Researchers measured Pb(Zn0.3333Nb0.6667)0.91Ti0.09O3 (perovskite, poled along [001], morphotropic phase boundary composition, along [001], 298 K) and found that its piezoelectric coefficient d33 is 1500 pC/N.